Experimental results

formula	longitudinal speed of sound (experimental) [km/s]
TlCdF3 (Pm-3m, cubic perovskite, Hill average of single-crystal elastic constants, 298 K)	3.536
GaAs (along [100])	4.7
LiBr (Fm-3m, rock salt, Hill average of single-crystal elastic constants, 295 K)	3.624
Ge	5.5
(Mn0.04Fe0.77Mg0.12Ca0.08)3Al2Si3O12 (Ia-3d, garnet, along [110])	8.12
CaCO3 (R-3c, calcite, Hill average of single-crystal stiffnesses, 298 K)	6.609
Pb (quasi-isotropic, 298 K)	2.216
H2O (polycrystal, ice, natural ice sheet, field measurement, 244.75 K)	3.86
PbTiO3 (tetragonal, along c, 293 K)	4.19
SiC (ceramic, pressureless sintered Enhanced Hexoloy, residual porosity, density 3.156 g/cm3)	12.13
Na0.91Ca0.09Al1.09Si2.91O8 (plagioclase, along [011])	6.2
SiO2 (quartz, X cut, plate (bulk) velocity, along a)	5.72
Ni	6.02
Ba2NaNb5O15 (along c)	6.15
Ag3AsS3 (proustite, along [100], 293 K)	3.2
Y3Al5O12 (Ia-3d, along [001], 300 K)	8.563
NaCl (Fm-3m, halite, along [111])	4.42
MgAl2O4 (Fd-3m, spinel, along [100])	8.87
KMgF3 (polycrystal, perovskite structure)	6.62
C (pyrolytic carbon, soft)	3.31
PbS (galena, along [100], 298 K)	4.11
Cu (along [100], 293 K)	4.34
Bi12GeO20 (298 K)	3.42
Eu (293 K)	1.931
SiO2 (amorphous, fused quartz, 298 K)	5.94